Experiment gives Ga (principal value rho22, along Z2, 298 K) a resistivity of 17.3 μΩ cm.
Experiment gives Al (polycrystal, soft annealed foil, 81 K) a resistivity of 0.372 μΩ cm.
Experiments find that W (Im-3m, bcc, 2000 K) has a resistivity of 55.7 μΩ cm.
Experiment gives Co (298 K) a resistivity of 6.27 μΩ cm.
Experiments find that Al (fcc, 298 K) has a resistivity of 2.83 μΩ cm.
Experiment gives Cu (bulk, 298 K) a resistivity of 1.7 μΩ cm.
Experiment gives Yb (298 K) a resistivity of 27 μΩ cm.
Experiments find that Bi (273 K) has a resistivity of 106.2 μΩ cm.
Experiment gives NbB (Cmcm, ceramic, CrB type, hot-pressed) a resistivity of 64.5 μΩ cm.
Experiment gives Cd (defect contribution subtracted, 298 K) a resistivity of 7.27 μΩ cm.
Experiment gives HfB2 (probably sintered sample, 298 K) a resistivity of 15.8 μΩ cm.
Experiment gives MnNb3S6 (layered crystal, 298 K) a resistivity of 150 μΩ cm.
Experiments find that Fe (Im-3m, polycrystal, bcc, high-purity vacuum-melted iron, 366 K) has a resistivity of 13.89 μΩ cm.
Experiments find that TiB2 (along c, 293 K) has a resistivity of 6.5 μΩ cm.
Experiments find that Ho (hcp, 298 K) has a resistivity of 81.4 μΩ cm.
Experiments find that Ir (293 K) has a resistivity of 5.289 μΩ cm.
Experiment gives La1.9Ca1.1Cu2O6 (ceramic, approximate, oxygen-annealed sintered sample, 298 K) a resistivity of 8000 μΩ cm.
Experiment gives Al (ideal, residual resistivity subtracted, 250 K) a resistivity of 2.24 μΩ cm.
Experiment gives Ru (273 K) a resistivity of 7.6 μΩ cm.
Experiments find that NbC (cubic face-centered) has a resistivity of 42 μΩ cm.
Experiment gives Cu (film, lowest reported thin-film value, 295 K) a resistivity of 1.6 μΩ cm.
Experiment gives Au0.0870Pd0.9130 (273 K) a resistivity of 15.08 μΩ cm.
Experiment gives La1.88Sr0.12CuO4 (ab-plane, normal state, in the basal plane, 300 K) a resistivity of 900 μΩ cm.
Experiment gives Os (295 K) a resistivity of 9.13 μΩ cm.